Mn0.197Ni0.803 (chemical interdiffusion, for Mn, 1223 K) by measurement -> diffusion coefficient 9.26e-11 cm²/s
Cu (for Ag, 923 K) by measurement -> diffusion coefficient 5.5e-12 cm²/s
V0.375Zr0.075Ti0.55 (main ternary interdiffusion coefficient, Ti solvent-fixed frame, for V, 1073 K) by measurement -> diffusion coefficient 1.6e-11 cm²/s
AgCl (interdiffusion, for Cu, 511 K) by measurement -> diffusion coefficient 2.4e-07 cm²/s
GaN (Mg+N implanted, 1000 C pre-anneal then gyrotron, at Matano plane, for Mg, 1693 K) by measurement -> diffusion coefficient 2.7e-13 cm²/s
Li0.097WO3 (amorphous, film, chemical diffusion, thermally evaporated film, for Li) by measurement -> diffusion coefficient 2.4e-12 cm²/s
Sn (I41/amd, β, for Ni, along a, 423 K) by measurement -> diffusion coefficient 3.85e-09 cm²/s
Fe (ferrite, for N, 823 K) by measurement -> diffusion coefficient 1.3e-07 cm²/s
Si (for Ag, 1373 K) by measurement -> diffusion coefficient 3e-09 cm²/s
CoFe2O4 (spinel, self-diffusion, for Co, 1353 K) by measurement -> diffusion coefficient 2.7e-11 cm²/s
LiNi0.33Mn0.33Co0.33O2 (layered, approximate, for Li, 334 K) by measurement -> diffusion coefficient 5e-08 cm²/s
Be (for Au, in the basal plane, 938 K) by measurement -> diffusion coefficient 2.8e-12 cm²/s
LaNi5 (electrochemical, for H) by measurement -> diffusion coefficient 4.3e-08 cm²/s
Ti0.965V0.035 (β, partial coefficient in chemical diffusion, for V, 1523 K) by measurement -> diffusion coefficient 1.49e-08 cm²/s
Zr (P63/mmc, α, random crystal orientation, for Cu, 1108 K) by measurement -> diffusion coefficient 3.3e-08 cm²/s
Ni (Fm-3m, fcc, for Ni, 1273 K) by measurement -> diffusion coefficient 1.5e-12 cm²/s
La0.9Sr0.1MnO3 (tracer diffusion coefficient D*, for O, 1273 K) by measurement -> diffusion coefficient 4.78e-12 cm²/s
SiO2 (amorphous, Herasil fused quartz, for Na, 1573 K) by measurement -> diffusion coefficient 3.85e-05 cm²/s
NbC (carbon diffusing into the carbide, for C, 2943 K) by measurement -> diffusion coefficient 8e-07 cm²/s
SiO2 (amorphous, film, thermal oxide, approximate, depends on impurity concentration, for Sb, 1373 K) by measurement -> diffusion coefficient 9.9e-17 cm²/s
Ti0.98Sn0.02 (β, intrinsic diffusion coefficient, for Sn, 1523 K) by measurement -> diffusion coefficient 9.18e-09 cm²/s
Ag0.94Cu0.06I (for Cu, 573 K) by measurement -> diffusion coefficient 2.2e-05 cm²/s
Ta2C (for C, 2873 K) by measurement -> diffusion coefficient 2.97e-07 cm²/s
AgBr (for I, 623 K) by measurement -> diffusion coefficient 5e-11 cm²/s
Fe (Fm-3m, γ, at 1.4 wt% C, for C, 1273 K) by measurement -> diffusion coefficient 7.7e-07 cm²/s
LaMnO3 (film, tracer diffusion, A-site deficient La0.92MnO3 sputtered film, for O, 1273 K) by measurement -> diffusion coefficient 2.45e-13 cm²/s
Si (effective value, highly dislocated (plastically deformed) Si, for Au, 1180 K) by measurement -> diffusion coefficient 9.1e-09 cm²/s
Si (amorphous, approximate value, free diffusion without trapping, for K, 673 K) by measurement -> diffusion coefficient 2e-17 cm²/s
La2Ni0.9Fe0.1O4 (K2NiF4 type, tracer self-diffusion, oxygen-hyperstoichiometric (O4+delta), for O, 973 K) by measurement -> diffusion coefficient 3.3e-08 cm²/s
LiNbO3 (Li2O out-diffusion in vacuum, for Li, in the basal plane, 1373 K) by measurement -> diffusion coefficient 4.2e-09 cm²/s
Nb (for Cu, 1909 K) by measurement -> diffusion coefficient 1.02e-09 cm²/s
Cu1.95Se (interdiffusion against Cu1.95Ag0.05Se, for Ag, 545 K) by measurement -> diffusion coefficient 4.4e-06 cm²/s